Reported measurements

| formula | linear thermal expansion coefficient [10⁻⁶/K], experimental |
|---|---|
| Al2O3 (R-3c, ceramic, corundum, 99.9% purity, 313 to 1073 K) | 8 |
| Ti3SiC2 | 9.3 |
| Cu (polycrystal, oxygen-free copper, 99.9%, 293 to 473 K) | 17.3 |
| ZnS (Raytheon standard grade, 273 K) | 6.6 |
| BeO (whisker, 293 to 1273 K) | 9.2 |
| Dy2O3 (300 to 1113 K) | 8.3 |
| Cu (Fm-3m, fcc, 100 K) | 10.5 |
| BaZrO3 (Pm-3m, cubic perovskite, approximate value) | 7 |